Experimental results

La0.5Tl0.5Fe12O19 (P63/mmc, magnetoplumbite, along a, 298 K) by measurement -> unit cell a = 5.89 Å
CeFe4P12 (Im-3, filled skutterudite) by measurement -> unit cell a = 7.79 Å
RbBr (powder, cubic, 298 K) by measurement -> unit cell a = 6.89 Å
Sr1.75Ca1.15Eu0.1(PO4)2 (R3c) by measurement -> unit cell a = 10.65 Å, c = 38.79 Å
BaTiSi3O9 (S3_2) by measurement -> unit cell a = 6.61 Å, c = 9.73 Å
Cu3Ge (ε) by measurement -> unit cell a = 2.65 Å, b = 4.55 Å, c = 4.2 Å
Sn3Bi2Se6 (orthorhombic) by measurement -> unit cell a = 21.21 Å, b = 4.16 Å, c = 13.64 Å
Cs3Cr2Cl9 (P63/mmc) by measurement -> unit cell a = 7.22 Å, c = 17.93 Å
Mn2(PO4)F (triplite) by measurement -> unit cell a = 12.06 Å
CuInSe2 (tetragonal) by measurement -> unit cell a = 5.78 Å
CaCO3 (P63/mmc, vaterite, proposed larger hexagonal cell, P6_3/mmc) by measurement -> unit cell a = 7.17 Å
YVO3 by measurement -> unit cell a = 5.28 Å, b = 5.61 Å, c = 7.59 Å
FeMo2S4 by measurement -> unit cell a = 11.81 Å, b = 6.55 Å, c = 13.01 Å
Nb3Ni3O (Fd-3m, eta (filled Ti2Ni type)) by measurement -> unit cell a = 11.2 Å
Ti7O13 (triclinic, P-1 setting, 298 K) by measurement -> unit cell a = 5.55 Å, b = 7.14 Å, c = 15.37 Å
Si3N4 (α, hexagonal) by measurement -> unit cell c = 5.62 Å
K8Ge44 (Pm-3n, powder, clathrate I, vacancies on 6c framework sites) by measurement -> unit cell a = 10.67 Å
VF2 (P42/mnm, rutile) by measurement -> unit cell a = 4.8 Å, c = 3.23 Å
Cu2S (chalcocite) by measurement -> unit cell a = 15.23 Å, b = 11.88 Å, c = 13.5 Å
Na2CaMn7(PO4)6 (R-3, fillowite) by measurement -> unit cell a = 15.28 Å, c = 43.51 Å
Os (hexagonal, 291 K) by measurement -> unit cell a = 2.74 Å, c = 4.32 Å
Na3ZrF7 (tetragonal) by measurement -> unit cell a = 5.31 Å, c = 10.5 Å
SiO2 (tridymite, orthorhombic OC, high-temperature form, exists 180-350 C) by measurement -> unit cell a = 8.74 Å, b = 5.04 Å, c = 8.24 Å
TiH (P42/n, γ hydride, face-centered tetragonal, metastable precipitate in α-Ti) by measurement -> unit cell a = 4.21 Å, c = 4.6 Å
V3Te4 (Cr3S4 type, body-centred I2/m cell) by measurement -> unit cell a = 6.74 Å, b = 3.75 Å, c = 12.52 Å
Ga (α, oC8, 298 K) by measurement -> unit cell a = 4.52 Å, b = 7.66 Å, c = 4.53 Å
Al6Si2O13 (mullite, stoichiometric 3Al2O3·2SiO2 composition) by measurement -> unit cell a = 7.54 Å, b = 7.68 Å, c = 2.88 Å
K2S (Fm-3m, anti-fluorite, 298 K) by measurement -> unit cell a = 7.41 Å
ErMnO3 (GdFeO3 type, Pbnm setting) by measurement -> unit cell a = 5.24 Å, b = 5.82 Å, c = 7.34 Å
KAlSi3O8 (low microcline) by measurement -> unit cell a = 8.59 Å, c = 7.22 Å
Mg(OH)2 (P-3m1, brucite, 299 K) by measurement -> unit cell a = 3.15 Å, c = 4.77 Å
PrNi2Ge2 (I4/mmm, CeAl2Ga2 type) by measurement -> unit cell a = 4.14 Å, c = 9.84 Å